Reported measurements

AgGaS2 (at 488 nm, in the basal plane) was studied experimentally, and its refractive index equals 2.7.
CdTe (polycrystal, at 3300 nm, hot-pressed, microcrystalline) was studied experimentally, and its refractive index equals 2.7.
NaHF2 (at 589 nm, middle principal value) was studied experimentally, and its refractive index equals 1.3.
Al2SiO5 (Pnnm, at 589 nm, andalusite, mean over directions) was studied experimentally, and its refractive index equals 1.6.